Reported measurements

## TlAl(SO4)2(H2O)12 (298 K)
Measured results
elastic constant C12: 13.35 GPa

## C (diamond, 298 K)
Measured results
elastic constant C12: 124 GPa

## VN (film, cubic, epitaxial single-crystal film on MgO(001), 2.6 um thick)
Measured results
elastic constant C12: 142 GPa

## Ag (Fm-3m, fcc, adiabatic, 298 K)
Measured results
elastic constant C12: 90.7 GPa

## InSb (F-43m, β-ZnS type, 298 K)
Measured results
elastic constant C12: 36.49 GPa

## H2O (ice, adiabatic, artificial ice, corrected to -16 C, 257 K)
Measured results
elastic constant C12: 6.79 GPa

## Y3Fe2.66Ga2.34O12 (garnet, 300 K)
Measured results
elastic constant C12: 118.1 GPa

## SrO (cubic, 300 K)
Measured results
elastic constant C12: 43.5 GPa

## ZnS (F-43m, sphalerite, 298 K)
Measured results
elastic constant C12: 64.6 GPa

## Mg0.8Fe0.2SiO3 (orthorhombic pyroxene, 298 K)
Measured results
elastic constant C12: 71 GPa

## CsI (80 K)
Measured results
elastic constant C12: 7.5 GPa

## Al2O3 (sapphire)
Measured results
elastic constant C12: 164 GPa

## Ti0.6Nb0.4 (Im-3m, β (bcc))
Measured results
elastic constant C12: 111.6 GPa

## Y3Fe5O12 (Ia-3d, garnet, adiabatic, 298 K)
Measured results
elastic constant C12: 107.7 GPa

## KNbO3 (constant electric field, 298 K)
Measured results
elastic constant C12: 102 GPa

## CsF (Fm-3m, NaCl structure)
Measured results
elastic constant C12: 13.8 GPa